[measured] Y3O(OH)5Cl2 (Y3O(OH)5Cl2 type): unit cell = a = 13.23 Å, b = 3.73 Å, c = 8.24 Å
[measured] AgBiTe2 (room-temperature phase, hexagonal, not thermodynamically stable, 298 K): unit cell = a = 4.37 Å, c = 20.76 Å
[measured] Tb2LiRuO6 (double perovskite): unit cell = a = 5.31 Å, b = 5.68 Å, c = 7.54 Å
[measured] CeB4 (P4/mbm, D1e): unit cell = a = 7.21 Å, c = 4.09 Å
[measured] Cs2LiGaF6 (P-3m1): unit cell = a = 6.25 Å, c = 5.09 Å
[measured] SiO2 (Fd-3m, faujasite (siliceous, ZDDAY), dealuminated zeolite Y, almost pure silica, 298 K): unit cell = a = 24.26 Å
[measured] InN: unit cell = a = 3.55 Å
[measured] La2GeS5 (monoclinic, La2GeS5 type, monoclinic angle is gamma (unique axis c)): unit cell = c = 12.72 Å
[measured] RbDy2Fe4As4O2 (I4/mmm, 12442): unit cell = a = 3.88 Å, c = 31.27 Å
[measured] GaNi10P3 (trigonal): unit cell = a = 7.63 Å, c = 9.45 Å
[measured] MgSiO3 (orthoenstatite, axis setting with b longest): unit cell = a = 8.83 Å, b = 18.22 Å, c = 5.19 Å
[measured] Br (orthorhombic, 123 K): unit cell = a = 6.67 Å, b = 8.72 Å, c = 4.48 Å
[measured] Al2Ca3(SiO4)3 (Ia-3d, grossular): unit cell = a = 11.89 Å
[measured] SnSb (R-3m, trigonal): unit cell = a = 4.33 Å, c = 5.35 Å
[measured] ZrRu2 (P63/mmc, MgZn2 type (C14)): unit cell = a = 5.14 Å, c = 8.51 Å
[measured] Na2Cu(SO4)2(H2O)2 (kröhnkite): unit cell = a = 5.52 Å, b = 12.67 Å, c = 5.81 Å
[measured] Co3Sn2S2 (rhombohedral): unit cell = a = 5.37 Å
[measured] CdAl2S4 (Fd-3m, spinel, phase made at high pressure): unit cell = a = 10.24 Å
[measured] Al68Cu7Ru17Si8 (Im-3, powder, 1/1-1/1-1/1 approximant): unit cell = a = 12.5 Å
[measured] Dy3Fe27.9V1.1H3.9 (powder): unit cell = a = 10.63 Å, b = 8.54 Å, c = 9.69 Å
[measured] CePt3 (Pm-3m, ordered Cu3Au type): unit cell = a = 4.16 Å
[measured] Al3(OH)3(PO4)2(H2O)5 (wavellite): unit cell = a = 9.62 Å, b = 17.34 Å, c = 6.99 Å
[measured] Fe2O3 (cubic): unit cell = a = 8.35 Å
[measured] Ga2O3 (β, monoclinic): unit cell = a = 12.23 Å, b = 3.04 Å, c = 5.8 Å